Experimental results

RhSb2 (P21/c, arsenopyrite type, for Sb-Sb, 298 K) by measurement -> bond length 2.8 Å
Ni2SiO4 (Fd-3m, spinel, tetrahedral site, for Si-O) by measurement -> bond length 1.7 Å
CuO (C2/c, monoclinic, longer in-plane bond, for Cu-O) by measurement -> bond length 2 Å
Cs2MnF5(H2O) (mean terminal Mn-F; bridging bonds longer, for Mn-F) by measurement -> bond length 1.8 Å